Values from experiment

## EuH2
Measured results
Curie temperature: 18 K

## Ba2FeMoO6 (double perovskite)
Measured results
Curie temperature: 340 K

## Er (antiferromagnetic above this, up to the Néel temperature)
Measured results
Curie temperature: 20 K

## Fe0.55Pt0.45 (P4/mmm, film, L1_0, obtained by extrapolation)
Measured results
Curie temperature: 770 K

## Dy (α, hexagonal)
Measured results
Curie temperature: 87 K

## Tb
Measured results
Curie temperature: 222 K

## La0.7Sr0.3MnO3 (ceramic, rhombohedral, measured at 0.5 T)
Measured results
Curie temperature: 372 K

## EuB6
Measured results
Curie temperature: 12 K

## TbFeNi4
Measured results
Curie temperature: 424 K

## Nd0.5Sr0.5MnO3 (approximate; paramagnetic insulator to ferromagnetic metal, antiferromagnetic at lower temperature)
Measured results
Curie temperature: 255 K

## NiFe2O4 (inverse spinel)
Measured results
Curie temperature: 865 K

## Dy (ferromagnetic to antiferromagnetic transition)
Measured results
Curie temperature: 83.5 K

## Gd0.7Dy0.3
Measured results
Curie temperature: 254 K

## Tb (transition from antiferromagnetic to ferromagnetic)
Measured results
Curie temperature: 221 K

## MnFe1.3Sc0.7O4
Measured results
Curie temperature: 443 K

## Tb (P63/mmc, hcp)
Measured results
Curie temperature: 219.5 K

## HoMo6S8 (on cooling, superconductivity lost, zero field)
Measured results
Curie temperature: 0.6 K

## NdFe4As12 (filled skutterudite)
Measured results
Curie temperature: 14.6 K

## BaNi0.5Zn0.5Fe17O27 (W-type hexaferrite)
Measured results
Curie temperature: 720 K

## Co1.4Ni0.6VO4 (Fd-3m, spinel)
Measured results
Curie temperature: 176 K

## Nd0.5Sr0.5MnO3 (approximate; paramagnetic insulator to ferromagnetic metal; charge-ordered insulator below about 160 K)
Measured results
Curie temperature: 255 K

## SmCo1.4Cu3.6 (annealed at 650 C for one week)
Measured results
Curie temperature: 210 K

## Ni2Mn0.75Cu0.25Ga (martensite)
Measured results
Curie temperature: 307 K

## La0.75Sr0.25Mn0.8Cr0.2O3
Measured results
Curie temperature: 278 K

## Pd0.97Ni0.03 (approximate)
Measured results
Curie temperature: 15 K

## Tb (P63/mmc, hcp)
Measured results
Curie temperature: 220 K

## Cu(NH4)2Br4(H2O)2 (centre of three other samples, broadened peaks)
Measured results
Curie temperature: 1.71 K

## Eu2K6Ga10Ge36 (type-I clathrate)
Measured results
Curie temperature: 3.8 K

## Dy (antiferromagnetic order above Tc)
Measured results
Curie temperature: 87 K

## MnFe2O4 (Fd-3m, spinel)
Measured results
Curie temperature: 577 K

## Pr0.67Ba0.22Sr0.11Mn0.95Fe0.05O3
Measured results
Curie temperature: 134 K

## Gd (bulk)
Measured results
Curie temperature: 292.5 K